Values from experiment

[measured] Na2SO4 (V, 298 K): formation enthalpy = -1387.2 kJ/mol
[measured] CaAl2Si2O7(OH)2(H2O) (lawsonite, 298 K): formation enthalpy = -4846 kJ/mol
[measured] GaI3 (Cmcm, 298.15 K): formation enthalpy = -239.3 kJ/mol
[measured] Li2C2: formation enthalpy = -56 kJ/mol
[measured] SiO2: formation enthalpy = -911.5 kJ/mol
[measured] Ba(ClO3)2: formation enthalpy = -760 kJ/mol
[measured] CsCl: formation enthalpy = -433.4 kJ/mol
[measured] MgCl2 (R-3m, CdCl2 type, 298 K): formation enthalpy = -640 kJ/mol
[measured] Er2(SeO3)3(H2O)8 (amorphous, octahydrate, water content assumed, 298 K): formation enthalpy = -5175.9 kJ/mol
[measured] Lu2O3: formation enthalpy = -1880 kJ/mol
[measured] ScPt (298 K): formation enthalpy = -209.6 kJ/mol
[measured] Ni3C (hexagonal, 298 K): formation enthalpy = 36 kJ/mol